W3Os
Band gap: 0 eV

RhW
Band gap: 0 eV